Laboratory data

OsS2 (Pa-3, at 400 nm, erlichmanite (pyrite type), natural mineral with minor Rh and Ir) | experimental | reflectance 43.7 %
Ag (at 700 nm) | experimental | reflectance 94.5 %
SbAs (R-3m, at 700 nm, stibarsen, R2 of bireflectance pair, polished section) | experimental | reflectance 66.4 %
Pd11Sb2As2 (Fd-3m, at 640 nm, isomertieite, polished section) | experimental | reflectance 60.1 %
Sb2S3 (at 546 nm, stibnite, greatest principal value) | experimental | reflectance 46.8 %
Ni (visible light) | experimental | reflectance 62 %
Cu (at 546 nm, native copper, polished section in air) | experimental | reflectance 60.6 %
FeS (P4/nmm, at 400 nm, mackinawite, R2, higher polarised value, natural mineral, minor Ni) | experimental | reflectance 35.5 %
Al2Mg3 (at 578 nm) | experimental | reflectance 85.1 %
Cu2FeSnS4 (at 600 nm, stannite, minimum) | experimental | reflectance 29 %
Ag4SeS (aguilarite, mean, green light, in air, natural mineral) | experimental | reflectance 35 %
Cd (at 12000 nm, polished, near-normal incidence) | experimental | reflectance 98.2 %
NiAsS (at 640 nm, gersdorffite, natural mineral, polished section) | experimental | reflectance 46.2 %
AgSbS2 (at 546 nm, miargyrite, in air, R2 (higher of two polarised values)) | experimental | reflectance 34.5 %
Pb14Ag5Sb21S48 (P21/c, at 640 nm, fizélyite, R2, higher of two polarised reflectances) | experimental | reflectance 41.4 %
PbCuAsS3 (at 584 nm, seligmannite, natural mineral, As partly replaced by Sb, greatest principal value) | experimental | reflectance 32.1 %
Pd (at 200 nm, smooth surface, 298 K) | experimental | reflectance 30 %
AuAgTe4 (at 700 nm, sylvanite, maximum) | experimental | reflectance 63 %
Bi | experimental | reflectance 68 %
Cu31S16 (P21/c, at 700 nm, djurleite, R2, higher of two polarisation values) | experimental | reflectance 26.1 %
NiAs2 (Pnnm, polycrystal, at 370 nm, rammelsbergite, mean, unpolarised, in air) | experimental | reflectance 55.1 %
FeTiO3 (at 546 nm, ilmenite, natural mineral, in the basal plane) | experimental | reflectance 20.1 %
Pd (at 579 nm) | experimental | reflectance 65 %
CoAs3 (Im-3, at 700 nm, skutterudite, natural mineral, polished section) | experimental | reflectance 52.7 %
Ag2Se (P212121, at 640 nm, naumannite, R1, minimum for anisotropic section) | experimental | reflectance 32.2 %
ZnO (P63mc, zincite, visible light) | experimental | reflectance 10 %
Fe3O4 (at 589 nm, magnetite, natural mineral) | experimental | reflectance 20 %
Cu2FeSnS4 (stannite, white-light average, not a single wavelength) | experimental | reflectance 28 %
Cu9S8 (at 400 nm, yarrowite, R1, lower-reflectance polarisation) | experimental | reflectance 19.2 %
Rh (film, at 220 nm, freshly evaporated mirror coating) | experimental | reflectance 57.8 %
Se (at 650 nm) | experimental | reflectance 24 %
Cu3SbS4 (I-42m, at 640 nm, famatinite, R2, polished section) | experimental | reflectance 28.1 %